Cu0.53Ni0.47 (300 K) | experimental | heat capacity 25.6 J/(mol K)
PbTiO3 (298 K) | experimental | heat capacity 104.4 J/(mol K)
KI (solidified from melt, 293 to 372 K) | experimental | heat capacity 56.8 J/(mol K)
TiO2 (P42/mnm, rutile, 97.9% pure sample, 298.15 K) | experimental | heat capacity 56.4 J/(mol K)
ZnSO4(H2O)6 (291 K) | experimental | heat capacity 338 J/(mol K)
CuBr (F-43m, sphalerite, 300 K) | experimental | heat capacity 54.6 J/(mol K)
Pb (at STP) | experimental | heat capacity 26.9 J/(mol K)
La2(SO4)3 (orthorhombic, 298 K) | experimental | heat capacity 280.4 J/(mol K)
NH4Cl (β, 298 K) | experimental | heat capacity 84.1 J/(mol K)
SiO2 (quartz, typical rounded value) | experimental | heat capacity 42 J/(mol K)
W (room temperature or 0-100 C mean) | experimental | heat capacity 26.2 J/(mol K)
Ni (α, 298.15 K) | experimental | heat capacity 26.1 J/(mol K)